Reported measurements

Researchers measured (NH4)2Fe(SO4)2(H2O)6 (high spin, for Fe, 300 K) and found that its effective paramagnetic moment is 5.47 μB.
Researchers measured Na3MnF6 (P21/c, monoclinic, cryolite type, for Mn) and found that its effective paramagnetic moment is 4.92 μB.
Researchers measured Ba2YCu3O6.5 (ceramic, quenched from 900 C, oxygen content approximate, for Cu) and found that its effective paramagnetic moment is 0.7 μB.
Researchers measured PrBa2Cu3O7 (for Pr) and found that its effective paramagnetic moment is 2.7 μB.
Researchers measured CeS (apparent moment at ordinary temperatures, for Ce) and found that its effective paramagnetic moment is 2.78 μB.
Researchers measured Cs2CoCl4 (room temperature measurement only, for Co, 298 K) and found that its effective paramagnetic moment is 4.71 μB.
When K2FeO4 (for Fe) is measured, the effective paramagnetic moment is 2.86 μB.
Researchers measured DyOs2Si2 (for Dy) and found that its effective paramagnetic moment is 10.35 μB.